Laboratory data

Q: What unit cell has been measured for Cu8S5 (F-43m, geerite, cubic)?
A: a = 5.41 Å.

Q: What unit cell has been measured for Tl2Ba2Ca2Cu3O10 (I4/mmm, powder, 150 K)?
A: a = 3.849 Å, c = 35.662 Å.

Q: What unit cell has been measured for ZrSe3 (monoclinic, ZrSe3 type A, first setting, unique axis c along chains)?
A: a = 5.411 Å, c = 3.749 Å.

Q: What unit cell has been measured for KHCO3 (monoclinic)?
A: a = 15.11 Å, b = 5.67 Å, c = 3.71 Å.

Q: What unit cell has been measured for TiB2 (P6/mmm, AlB2 type)?
A: a = 3.03 Å.

Q: What unit cell has been measured for Ba2MnZn2As2O2 (I4/mmm, Sr2Mn2As2O2 type)?
A: a = 4.243 Å, c = 19.509 Å.

Task: give the experimental result for SrN (rocksalt-based).
Answer: unit cell a = 5.495 Å

Task: give the experimental result for AuGd (Pm-3m, CsCl type, 298 K).
Answer: unit cell a = 3.601 Å